Measured properties

## W
Experimental results
Young's modulus: 393 GPa

## SiO2 (amorphous, fused quartz)
Experimental results
Young's modulus: 69 GPa

## Cd (from measured elastic compliances, 1/s11, in the basal plane)
Experimental results
Young's modulus: 80.6 GPa

## Cr7C3 (film, hexagonal)
Experimental results
Young's modulus: 350 GPa

## Si (amorphous, film, hydrogenated a-Si:H, Si-implanted 1e15 cm-2)
Experimental results
Young's modulus: 101 GPa

## Cr0.52Al0.48N (Fm-3m, film, B1 NaCl type, sputtered 600 nm film on Si(100), nanocrystalline)
Experimental results
Young's modulus: 255 GPa

## Cu (fcc, 298 K)
Experimental results
Young's modulus: 121.69 GPa

## C (Fd-3m, diamond)
Experimental results
Young's modulus: 1035 GPa

## Si (AFM probe indenter material)
Experimental results
Young's modulus: 150 GPa

## TaSi2 (ceramic, 1533 K)
Experimental results
Young's modulus: 345 GPa

## Cu (along [111])
Experimental results
Young's modulus: 196 GPa

## Au (99.99% purity, 673 K)
Experimental results
Young's modulus: 70 GPa

## Si3N4 (one of two listed values)
Experimental results
Young's modulus: 280 GPa

## NbN (film, cubic, epitaxial (001) film on MgO, derived from measured stiffnesses, along [110])
Experimental results
Young's modulus: 357 GPa

## MgAl2O4 (ceramic, spinel)
Experimental results
Young's modulus: 277 GPa

## Sn (β, 293 K)
Experimental results
Young's modulus: 49.9 GPa